Measured properties

Measurements on La(OH)MoO4 (monoclinic, anhydrous) yield a monoclinic angle β of 113 °.
Measurements on Ga(PO3)3 (C form) yield a monoclinic angle β of 98 °.
Measurements on Gd2Cl3 (Gd2Cl3 type) yield a monoclinic angle β of 118 °.
Measurements on TlSb5S8 yield a monoclinic angle β of 92 °.
Measurements on (NH4)4CeF8 yield a monoclinic angle β of 121 °.
Measurements on Mo2.065S3 (powder, monoclinic subcell, 300 K) yield a monoclinic angle β of 102 °.
Measurements on Na2CO3 (β, 713 K) yield a monoclinic angle β of 97 °.
By experiment, one obtains for KNa4CaMn4Fe10Al(PO4)12(OH)2 (arrojadite) a monoclinic angle β of 106 °.